formula & method & stacking-fault energy [J/m²] \\
\hline
Ag (Fm-3m, fcc, intrinsic) & experiment & 0.022 \\
MgAl2O4 (spinel, approximate value, stoichiometric) & experiment & 0.2 \\
GaAs (undoped) & experiment & 0.055 \\
Ag (intrinsic) & experiment & 0.016 \\
Co0.68Ni0.32 (intrinsic fault, 298 K) & experiment & 0.011 \\